Laboratory data

In the laboratory, UC0.50N0.50 (Fm-3m, NaCl type) shows a unit cell of a = 4.932 Å.

According to lab measurements, Zr3SnC2 (P63/mmc) has a unit cell of a = 3.36 Å, c = 19.88 Å.

In the laboratory, (NH4)2SiF6 (P-3m1, β) shows a unit cell of a = 5.784 Å, c = 4.796 Å.

In the laboratory, Ti3SiC2 (MAX phase) shows a unit cell of a = 3.06 Å, c = 17.67 Å.